Laboratory data

compound, source, isomer shift [mm/s]
"Zr2Fe (Fd-3m, NiTi2 type, relative to α-Fe, for Fe, 298 K)", measured, -0.151
"Fe2O3 (γ (maghemite), centre shift vs Fe, tetrahedral Fe3+, for Fe, 298 K)", measured, 0.22
"Fe3(PO4)O3 (Fe(III)b site, relative to α-iron, for Fe, 4.2 K)", measured, 0.333
"Pt0.3Cu0.7 (130 keV transition, relative to Pt metal, for Pt, 4.2 K)", measured, -0.72